Laboratory data

composition	transition pressure (experimental) [GPa]
Ba (upper Ba transition, 298 K)	12.3